Band gap
- Cd2Hg2Br2S2: 2.41 eV
- Ag3AsS3: 2.0 eV